Values from experiment

In the laboratory, Fe5(PO4)3(OH)5 (Cmcm, at 589 nm, rockbridgeite, natural crystal, Rockbridge, middle principal value) shows a refractive index of 1.88.
In the laboratory, MnSO4(H2O)4 (P21/c, at 589 nm, middle principal value) shows a refractive index of 1.518.
According to lab measurements, KF (extrapolated to infinite wavelength) has a refractive index of 1.355.
According to lab measurements, H2O (at 404.6 nm, ice, relative to vacuum, in the basal plane, 270 K) has a refractive index of 1.3183.
In the laboratory, Al5.03Ge0.97Pb0.15Nd0.06O9.71 (P21212, at 589.3 nm, mullite, middle principal value) shows a refractive index of 1.7191.
According to lab measurements, AlAsO4(H2O)2 (Pbca, at 589 nm, mansfieldite, Oregon sample, biaxial negative, least principal value) has a refractive index of 1.627.
According to lab measurements, ZnS (film, at 550 nm, wavelength approximate) has a refractive index of 2.3.
According to lab measurements, SiO2 (P42/mnm, at 589 nm, stishovite, mean index) has a refractive index of 1.81.